Experimental results

## NH4ClO3 (solid)
Experimental results
density: 1.91 g/cm³

## CaV6O16(H2O)9 (metahewettite, given as specific gravity)
Experimental results
density: 2.51 g/cm³